Reported measurements

## Si (enthalpy of atomization at 298 K, 298 K)
Lab-measured results
cohesive energy: 108.9 kcal/mol

## Yb (enthalpy of atomisation at 298 K, 298 K)
Lab-measured results
cohesive energy: 37 kcal/mol

## Ni (enthalpy of formation of the gaseous atom at 25 C, 298 K)
Lab-measured results
cohesive energy: 102.8 kcal/mol

## SiO2 (atomization energy per formula unit)
Lab-measured results
cohesive energy: 445.8 kcal/mol

## Ca (sublimation heat at 0 K, 0 K)
Lab-measured results
cohesive energy: 42 kcal/mol

## CdO (atomization energy per formula unit)
Lab-measured results
cohesive energy: 147.5 kcal/mol

## TlBr (Pm-3m, CsCl type)
Lab-measured results
cohesive energy: 111.5 kcal/mol

## Pb (heat of atomization at 300 K, 300 K)
Lab-measured results
cohesive energy: 47 kcal/mol